## Zn
Measured results
grain-boundary energy: 0.34 J/m²

## TiO2 (polycrystal, grain-boundary excess enthalpy, nanocrystalline, 76 nm grains, high-pressure consolidated)
Measured results
grain-boundary energy: 1.55 J/m²

## W (polycrystal, average high-angle boundary, free energy, 2273 K)
Measured results
grain-boundary energy: 1.08 J/m²

## Au (general grain boundary)
Measured results
grain-boundary energy: 0.364 J/m²

## Cu (polycrystal, high-angle, 1338 K)
Measured results
grain-boundary energy: 0.53 J/m²

## MgO(Al2O3)1.21 (spinel, average interface enthalpy)
Measured results
grain-boundary energy: 0.32 J/m²

## Cu0.84Al0.16 (polycrystal, average high-angle boundary, free energy, 1073 K)
Measured results
grain-boundary energy: 0.55 J/m²

## Ag (fcc, high-angle grain boundary)
Measured results
grain-boundary energy: 0.375 J/m²

## Pb (high-angle)
Measured results
grain-boundary energy: 0.2 J/m²

## Cu (high-angle grain boundary)
Measured results
grain-boundary energy: 0.625 J/m²

## Pt (random high-angle boundary, 1573 K)
Measured results
grain-boundary energy: 0.66 J/m²

## Pb (high-angle boundary)
Measured results
grain-boundary energy: 0.2 J/m²

## Pb (low-angle boundary, misorientation 8.00 deg)
Measured results
grain-boundary energy: 0.122 J/m²

## Al (coherent twin boundary, 723 K)
Measured results
grain-boundary energy: 0.07 J/m²

## Pb
Measured results
grain-boundary energy: 0.2 J/m²

## Cu (high-angle grain boundary, approximate)
Measured results
grain-boundary energy: 0.45 J/m²

## Ni (polycrystal, fcc, general grain boundary, 1333 K)
Measured results
grain-boundary energy: 0.866 J/m²

## Au (high-angle boundary, from groove-angle ratio and measured surface energy, 1123 K)
Measured results
grain-boundary energy: 0.35 J/m²

## Cu (fcc, twin boundary on (111))
Measured results
grain-boundary energy: 0.024 J/m²

## Ni (general grain boundary)
Measured results
grain-boundary energy: 0.69 J/m²

## Fe (polycrystal, γ, average high-angle boundary, free energy, 1623 K)
Measured results
grain-boundary energy: 0.756 J/m²

## Cu
Measured results
grain-boundary energy: 0.625 J/m²

## Al (fcc, high-angle)
Measured results
grain-boundary energy: 0.324 J/m²

## Ag (polycrystal, fcc, general grain boundary, 1223 K)
Measured results
grain-boundary energy: 0.375 J/m²